According to lab measurements, SiI4 (298 K) has a formation enthalpy of -47.6 kcal/mol.

In the laboratory, PuH3 (298 K) shows a formation enthalpy of -33 kcal/mol.